Experimental results

Fe (at 1060 nm, 298 K) | experimental | refractive index 3.8
Na2HPO4(H2O)7 (at 589 nm, monoclinic, greatest principal value) | experimental | refractive index 1.5
AlP (at 630 nm) | experimental | refractive index 2.9
Na2ZrSi4O11 (C2/c, at 589 nm, vlasovite, middle principal value) | experimental | refractive index 1.6
CsI (at 656 nm) | experimental | refractive index 1.8
Ca2Al2V(SiO4)3(OH) (at 589 nm, mukhinite, least principal value) | experimental | refractive index 1.7
LiOH (at 589 nm, in the basal plane) | experimental | refractive index 1.5
Mg(NO3)2(H2O)6 (at 589 nm, least principal value) | experimental | refractive index 1.3
Fe3(AsO4)2(H2O)8 (at 589 nm, symplesite, least principal value) | experimental | refractive index 1.6
K3Na(SO4)2 (at 589 nm, glaserite, along c) | experimental | refractive index 1.5
SiO2 (at 66138 nm, quartz, in the basal plane, 298 K) | experimental | refractive index 2.2
Al2SiO4F2 (at 589 nm, topaz, natural crystal, least principal value) | experimental | refractive index 1.6
Mn3Al2Si3O12 (at 589 nm, spessartite garnet, mineral) | experimental | refractive index 1.8
KF (cubic) | experimental | refractive index 1.3
Na2CO3(H2O)10 (at 589 nm, anisotropic crystal) | experimental | refractive index 1.4
Te (at 4000 nm, least principal value) | experimental | refractive index 4.9
SrTiO3 (average index) | experimental | refractive index 2.5
MgPt(CN)4(H2O)7 (at 589 nm, in the basal plane) | experimental | refractive index 1.6
Lu2SiO5 (C2/c, average index, Ce-doped) | experimental | refractive index 1.8
(NH4)2Ca(SO4)2(H2O)1 (at 589 nm, middle principal value) | experimental | refractive index 1.5
KLa(SO4)2(H2O) (P21/c, at 591 nm, middle principal value, 298 K) | experimental | refractive index 1.6
LiBr (at 750 nm, cubic) | experimental | refractive index 1.8
LiIO3 (at 457.9 nm, along c, 298 K) | experimental | refractive index 1.8
KAlSi3O8 (at 589 nm, orthoclase (adularia), least principal value) | experimental | refractive index 1.5
S (at 589 nm, optically biaxial crystal, least principal value) | experimental | refractive index 2
(NH4)3H(SO4)2 (at 589 nm, letovicite, artificial, least principal value) | experimental | refractive index 1.5
AlN (visible light) | experimental | refractive index 2.2
Al (at 365 nm) | experimental | refractive index 0.41
NaAlSi3O8 (at 589 nm, albite, greatest principal value) | experimental | refractive index 1.5
LiTaO3 (wavelength within 546-633 nm, in the basal plane) | experimental | refractive index 2.2
Na2S2O6(H2O)2 | experimental | refractive index 1.5
Ca2Mn(AsO4)2(H2O)2 (P21/c, at 589 nm, brandtite, greatest principal value) | experimental | refractive index 1.7